[experimental] Ga2O3 (β, absorption edge, E parallel to [001], along [001]): optical gap = 4.6 eV
[experimental] Zn0.7Mg0.3O (P63mc, film, wurtzite, nominal composition, grown at 300 C, optical transmission, 298 K): optical gap = 3.4 eV
[experimental] Si (cubic, fundamental absorption edge, photoacoustic spectroscopy): optical gap = 1.1 eV
[experimental] Ge25Sb15Se60 (film, average of absorptance and absorption-coefficient extrapolations, optical absorption): optical gap = 1.7 eV
[experimental] Si (amorphous, film, evaporated in ultrahigh vacuum, Tauc plot): optical gap = 1.5 eV
[experimental] La0.8Ca0.2Cr0.78Co0.1Cu0.12O3 (direct, (αhν)^2 plot, UV-vis absorption): optical gap = 1.9 eV
[experimental] Gd2O3 (Ia-3, film, C-form, UV absorption edge, 298 K): optical gap = 5.5 eV
[experimental] Si (approximate one-photon absorption edge, 298 K): optical gap = 1.1 eV
[experimental] ScN (film, n-type, heavily doped as grown, 300 K): optical gap = 2.1 eV
[experimental] CdSe (P63mc, wurtzite, A exciton energy, extrapolated to 0 K, 0 K): optical gap = 1.8 eV
[experimental] Bi2S3 (polycrystal, orthorhombic, undoped, Kubelka-Munk optical absorption): optical gap = 1.4 eV
[experimental] H2Ta2O6 (powder, described as N-doped, UV-vis diffuse reflectance): optical gap = 4.7 eV